Q: What hardness has been measured for TiB2 (ceramic, hot pressed, 98% dense, 296 K)?
A: 26 GPa.

Q: What hardness has been measured for ZrB2 (ceramic, hot hardness series, 296 K)?
A: 20 GPa.

Q: What hardness has been measured for TiB2 (ceramic, hot hardness series, 873 K)?
A: 14 GPa.

Q: What hardness has been measured for Ta2O5 (film, dual ion beam sputtered, after annealing)?
A: 8.3 GPa.

Task: give the experimental result for Cr0.49Al0.51N (film, 298 K).
Answer: hardness 36 GPa

Q: What hardness has been measured for TiB2 (ceramic, hot hardness series, 1073 K)?
A: 5.3 GPa.

Q: What hardness has been measured for TiO (indentation)?
A: 20 GPa.

Task: give the experimental result for NbN (indentation).
Answer: hardness 15 GPa